compound & method & unit cell \\
\hline
NH4MnF4 (triclinic, TlAlF4-related) & experiment & a = 7.731 Å, b = 7.752 Å, c = 6.113 Å \\
(NH4)3VO2F4 (orthorhombic) & experiment & a = 9.126 Å, b = 18.818 Å, c = 6.264 Å \\